Measured properties

- GaSb (298 K): elastic constant C12 (measured) 40.4 GPa
- La (Fm-3m, fcc, metastable fcc phase, 298 K): elastic constant C12 (measured) 20.4 GPa
- AgBr (bromyrite, 673 K): elastic constant C12 (measured) 16.2 GPa
- PbTe (cubic, 303.2 K): elastic constant C12 (measured) 7.64 GPa
- CO (α, 61 K): elastic constant C12 (measured) 1.44 GPa
- Au (Fm-3m, fcc, adiabatic, 298 K): elastic constant C12 (measured) 163.8 GPa
- Ti0.7Nb0.3 (Im-3m, β (bcc)): elastic constant C12 (measured) 109.6 GPa
- Ge (high purity, 500 K): elastic constant C12 (measured) 47.03 GPa
- NaCl (adiabatic): elastic constant C12 (measured) 12.3 GPa
- H2O (hexagonal ice, 257 K): elastic constant C12 (measured) 6.3 GPa
- KBr (Fm-3m, B1, adiabatic, 298 K): elastic constant C12 (measured) 5.2 GPa
- Ti (hcp): elastic constant C12 (measured) 92 GPa